Reported measurements

formula & method & defect level above the valence band [eV] \\
\hline
GaAs (F-43m, zincblende, acceptor, for Cu) & experiment & 0.463 \\
SiC (6H, deep aluminium (L centre), possibly complex with carbon vacancy, for Al) & experiment & 0.24 \\
Si (+/2+ transition, for vacancy) & experiment & 0.13 \\
Ge (acceptor, ionization energy, for B) & experiment & 0.0104 \\